Laboratory data

In the laboratory, MnS (Fm-3m, at 589 nm, alabandite) shows a reflectance of 22 %.

In the laboratory, Cr (at 1000 nm, bcc) shows a reflectance of 63 %.

According to lab measurements, Cu2S (chalcocite, ore microscopy, visible light) has a reflectance of 32 %.

According to lab measurements, MnOOH (at 580 nm, manganite (γ), middle principal value) has a reflectance of 17 %.

In the laboratory, Pb3Sn4FeSb2S14 (at 640 nm, cylindrite, R2, higher of two polarisations) shows a reflectance of 34 %.

According to lab measurements, Au (at 589 nm) has a reflectance of 85 %.

According to lab measurements, Pd1.99As0.81Bi0.2 (at 650 nm, R2 polarisation, natural mineral) has a reflectance of 56 %.

In the laboratory, Pb3Sn4FeSb2S14 (at 580 nm, cylindrite, R2, higher of two polarisations) shows a reflectance of 35 %.